Measured properties

[experimental] SiC (ceramic, pressureless sintered with aids, density 3.1 g/cm3, 298 to 1073 K): linear thermal expansion coefficient = 4.2 10⁻⁶/K
[experimental] Ti3AlCN (along a): linear thermal expansion coefficient = 6 10⁻⁶/K